Values from experiment

compound & method & static permittivity \\
\hline
EuTiTaO6 (ceramic, aeschynite, microwave frequency, 298 K) & experiment & 41 \\
InSb (1e+14 carriers per cm³, I, at 70 GHz, 77 K) & experiment & 18 \\
NaCl (Fm-3m, rock salt (Steinsalz)) & experiment & 5.8 \\
PCl5 (403 K) & experiment & 4.1 \\
Al2O3 (ceramic, at 1 MHz, 99.8% Al2O3, 4% closed porosity, 673 K) & experiment & 11 \\
Na2WO4 (ceramic, microwave frequency, cold sintered, >92% dense) & experiment & 5.8 \\
Ba0.85Ca0.15Zr0.1Ti0.9O3 (ceramic, perovskite, doped with 0.5 wt.% Li) & experiment & 2360 \\
Ca0.7Nd0.3Ti0.7Al0.3O3 (ceramic, at 8 GHz) & experiment & 44 \\
NiWO4 (eps11, 5 to 500 kHz, along a, 298 K) & experiment & 17 \\
Nd2Ti2O7 (ceramic, monoclinic) & experiment & 30 \\
Al2O3 (film, RF sputtered) & experiment & 8 \\
Bi4(SiO4)3 (ceramic, sintered at 900 °C, loss given at 15 GHz) & experiment & 13 \\